Experimental results

| compound | refractive index, measured |
|---|---|
| Al2SiO5 (at 589 nm, kyanite, natural, 0.30% Fe2O3, greatest principal value) | 1.7285 |
| Pt(NH3)2(NO2)2Cl(OH) (isomer with NH3 trans to NO2, middle principal value) | 1.778 |
| ZnAl2O4 (Fd-3m, at 589 nm, gahnite) | 1.805 |
| TiO2 (film, at 530 nm, evaporated from TiO, substrate 200 C) | 2.33 |
| MgSO4(H2O)7 (at 718 nm, greatest principal value, 293 K) | 1.4568 |
| ZnS (at 633 nm, cubic) | 2.35 |
| K (at 472 nm) | 0.07 |
| AgBr (at 600 nm, face centered cubic) | 2.25 |
| NH4H2AsO4 (at 486.1 nm, in the basal plane) | 1.586 |
| Si (Fd-3m, at 5000 nm, diamond) | 3.42 |
| Al2O3 (transparency range) | 1.76 |
| NaFePO4 (Pnma, at 589 nm, maricite, natural mineral, greatest principal value) | 1.698 |